{"formula": "LuGaFeO4 (R-3m, (1,1)-type)", "source": "measured", "unit cell": "a = 3.43 Å, c = 25.31 Å"}
{"formula": "TlNO3 (Pm-3m, cubic B2 (CsCl type))", "source": "measured", "unit cell": "a = 4.31 Å"}
{"formula": "BaTiO3 (tetragonal perovskite, 298 K)", "source": "measured", "unit cell": "a = 3.98 Å, c = 4.01 Å"}
{"formula": "Ti5Sn3 (P63/mcm, D8_8)", "source": "measured", "unit cell": "a = 8.04 Å, c = 5.45 Å"}